Q: What electron affinity has been measured for ZnO (P63mc, wurtzite)?
A: 4.5 eV.

Task: give the experimental result for AlAs (from the indirect conduction band minimum).
Answer: electron affinity 3.5 eV

Q: What electron affinity has been measured for C (Fd-3m, (100) face, diamond, oxygen-terminated surface)?
A: 1.5 eV.